Reported measurements

composition & method & band gap [eV] \\
\hline
CdTe (from conductivity slope or optical absorption edge, not stated which, 298 K) & experiment & 1.4 \\